MgF2 (green light, optically positive) by measurement -> birefringence 0.012
NaNO3 (at 589 nm, nitratite) by measurement -> birefringence 0.25
KAl3Si3O10(OH)2 (at 589 nm, muscovite) by measurement -> birefringence 0.037
TiO2 (P42/mnm, rutile) by measurement -> birefringence 0.28
Be3Al2Si6O18 (at 589 nm, beryl, uniaxial negative) by measurement -> birefringence 0.006
Be3Al2Si6O18 (beryl, flux-grown synthetic emerald, Cr-doped) by measurement -> birefringence 0.005
GaSe (negative (ne < no)) by measurement -> birefringence 0.37
Ca4Al6Si6O25 (at 589 nm, meionite) by measurement -> birefringence 0.035
SiO2 (quartz, green light, optically positive) by measurement -> birefringence 0.009
Al2SiO4F2 (topaz) by measurement -> birefringence 0.009
KAlSi3O8 (P-1, at 589 nm, microcline) by measurement -> birefringence 0.006
Al2O3 (R-3c, at 589 nm, corundum) by measurement -> birefringence 0.008